(Ca0.9La0.1)3Co4O9 (polycrystal, 973 K) | experimental | thermal conductivity 2.067 W/(m K)
Er (along a, 298 K) | experimental | thermal conductivity 12.6 W/(m K)